- Pd4S (298.15 K): standard entropy (lab-measured) 43 cal/(mol K)
- CaAl2Si4O12(H2O)2 (wairakite, 298 K): standard entropy (lab-measured) 96 cal/(mol K)
- CaTiO3 (orthorhombic, 298 K): standard entropy (lab-measured) 22 cal/(mol K)
- Si (Fd-3m, diamond, 298 K): standard entropy (lab-measured) 4.5 cal/(mol K)
- FeS (troilite): standard entropy (lab-measured) 14 cal/(mol K)
- HgO (red, 298 K): standard entropy (lab-measured) 17 cal/(mol K)
- Hg2SO4 (298 K): standard entropy (lab-measured) 48 cal/(mol K)
- BiF3 (298 K): standard entropy (lab-measured) 29 cal/(mol K)
- Cu2Sb (298 K): standard entropy (lab-measured) 30 cal/(mol K)
- Pb3SO6 (298 K): standard entropy (lab-measured) 66 cal/(mol K)
- LaCl3 (S(298.15 K) - S(0), 298.15 K): standard entropy (lab-measured) 33 cal/(mol K)
- VI3 (298 K): standard entropy (lab-measured) 48 cal/(mol K)
- Na (298.16 K): standard entropy (lab-measured) 12 cal/(mol K)
- AgI (hexagonal): standard entropy (lab-measured) 28 cal/(mol K)
- PbTe (Fm-3m, altaite, 298.15 K): standard entropy (lab-measured) 26 cal/(mol K)
- CrCl2 (298 K): standard entropy (lab-measured) 28 cal/(mol K)
- In (298 K): standard entropy (lab-measured) 14 cal/(mol K)
- Ag2SO4 (298 K): standard entropy (lab-measured) 48 cal/(mol K)
- CuFe2O4 (298 K): standard entropy (lab-measured) 34 cal/(mol K)
- CaSO4(H2O)2 (selenite, 298 K): standard entropy (lab-measured) 46 cal/(mol K)
- Cu (298 K): standard entropy (lab-measured) 8.2 cal/(mol K)
- Hg2Cl2 (298 K): standard entropy (lab-measured) 46 cal/(mol K)
- FeCl2 (R-3m, CdCl2 type, 298 K): standard entropy (lab-measured) 29 cal/(mol K)
- MnCl2 (298 K): standard entropy (lab-measured) 28 cal/(mol K)